Measured properties

| compound | linear thermal expansion coefficient [10⁻⁶/K], lab-measured |
|---|---|
| Zn | 29.7 |
| HfB2 | 5.7 |
| CaO (298 to 1473 K) | 14.75 |
| Al6Si2O13 (ceramic, mullite, 298 to 1173 K) | 4.3 |
| Ni (hydrogen-reduced, compressed powder, 313 K) | 12.79 |
| AgBr (cubic, 75 K) | 19.8 |
| MoSi2 | 8.12 |
| AgI (iodargyrite, in the basal plane, 298 K) | 0.4 |
| Mn3Ga0.9Sn0.1N (ceramic, antiperovskite, negative expansion range, spark plasma sintered, 279 to 338 K) | -27.5 |
| GaSb (F-43m, zincblende) | 6.7 |
| Y2W3O12 (film, orthorhombic, polycrystalline film on quartz substrate, along c, 373 to 873 K) | -11.01 |
| Nd (4 K) | -0.8 |
| Sr0.5Zr2P3O12 (along c, 298 to 773 K) | -1.2 |
| SiO2 (quartz, mean coefficient) | 12 |
| MgAl2O4 (Fd-3m, spinel, 298 to 1073 K) | 7.45 |
| CeO2 | 12.4 |
| MgO (cubic, 293 to 1473 K) | 14.4 |
| Si (500 K) | 3.614 |
| Sc (293 K) | 10.1 |
| Pu (α, simple monoclinic (mP16)) | 54 |
| W2B5 (hexagonal) | 8.64 |
| KCl | 37.1 |
| Mn3Ag0.5Co0.5N (Pm-3m, polycrystal, antiperovskite, negative expansion near magnetic transition, 300 to 320 K) | -4.96 |
| Al2O3 | 7.6 |